Measured properties

Researchers measured Nd2CuO4 (T') and found that its magnetic order is antiferromagnetic. Researchers measured Co (fcc) and found that its magnetic order is ferromagnetic. When MnPt (P4/mmm, CuAuI type, atomically ordered) is measured, the magnetic order is antiferromagnetic. Researchers measured BaFeO2F (15R) and found that its magnetic order is antiferromagnetic.